Values from experiment

MgCe (Pm-3m, CsCl type) | measured | unit cell a = 3.91 Å
La (Fm-3m, β (fcc), above 310 °C) | measured | unit cell a = 5.3 Å
Cu3P (Cu3As type) | measured | unit cell a = 6.95 Å, c = 7.15 Å
Ag2S (tetragonal) | measured | unit cell c = 4.77 Å
ZnS (P63mc, 6H) | measured | unit cell a = 3.82 Å, c = 18.73 Å
Ga2Ni3 (P63/mmc, NiAs type) | measured | unit cell a = 4 Å, c = 4.98 Å
YBa2Cu3O7 (orthorhombic distorted perovskite, axes labelled with a > b) | measured | unit cell a = 3.88 Å, b = 3.82 Å
Ni2P (P-62m, Ni2P type, annealed at 880 C, multiphase sample) | measured | unit cell c = 3.39 Å
HAl(UO2)4(AsO4)4(H2O)32 (tetragonal) | measured | unit cell a = 7.15 Å, c = 26.54 Å
SrTi(PO4)2 (298 K) | measured | unit cell a = 16.46 Å, b = 5.17 Å, c = 8.12 Å
SrZrO3 (orthorhombic) | measured | unit cell a = 5.81 Å, b = 8.2 Å, c = 5.79 Å
Mo0.1Nb0.9Si2 (powder, hexagonal) | measured | unit cell a = 4.78 Å, c = 6.59 Å
Gd2O3 (B form, phase in directionally solidified NiO-Gd2O3 eutectic) | measured | unit cell a = 14.07 Å, b = 3.57 Å, c = 8.73 Å
Cu (Fm-3m) | measured | unit cell a = 3.61 Å
WF6 (cubic) | measured | unit cell a = 6.28 Å
BaNpO3 (cubic perovskite) | measured | unit cell a = 4.36 Å
NiCo2O4 (Fd-3m, spinel) | measured | unit cell a = 8.12 Å
NH4Br (cP2) | measured | unit cell a = 4.06 Å
AgNbO3 (orthorhombic Cmcm, 645 K) | measured | unit cell a = 7.88 Å, b = 7.89 Å, c = 7.91 Å
YBiTe3 (R-3m, Bi2Te2S type) | measured | unit cell a = 4.46 Å, c = 31.69 Å
KH2PO4 (I-42d, paraelectric, F-4d2 setting of I-42d, Z = 8, 127 K) | measured | unit cell a = 10.49 Å, c = 6.92 Å
Cs2KCeCl6 (tetragonal elpasolite) | measured | unit cell a = 11.28 Å, c = 11.35 Å
Tm3Cu4Sn4 (powder, monoclinic, I12/m1 cell setting, 295 K) | measured | unit cell a = 14.49 Å, b = 4.39 Å, c = 6.89 Å
ThSe2 | measured | unit cell a = 4.43 Å, b = 7.63 Å, c = 9.09 Å